By experiment, one obtains for NbC (cubic) a melting point of 3870 K.
Measurements on CaF2 (Fm-3m, fluorite, approximate) yield a melting point of 1696 K.
Measurements on Cu2GeTe3 (melting or peritectic decomposition) yield a melting point of 777 K.
Measurements on CdSe (hexagonal, point group 6mm) yield a melting point of 1512 K.
Measurements on Pb yield a melting point of 601 K.
By experiment, one obtains for HfBr4 (under own vapour pressure above 1 atm) a melting point of 693 K.
Measurements on GeO2 (I) yield a melting point of 1389 K.
By experiment, one obtains for S (monoclinic, marked uncertain) a melting point of 392 K.
Measurements on GaS (congruent) yield a melting point of 1235 K.
Measurements on Al (99.999% purity) yield a melting point of 933.5 K.
Measurements on SnBr4 (I) yield a melting point of 302.5 K.
By experiment, one obtains for PbS a melting point of 1392 K.
Measurements on Hf2Si (I4/mcm, C16) yield a melting point of 2356 K.
Measurements on Cr3Si yield a melting point of 2028 K.
By experiment, one obtains for K3Sb (hexagonal) a melting point of 1085 K.
Measurements on Mg2Ni (approximate) yield a melting point of 1032 K.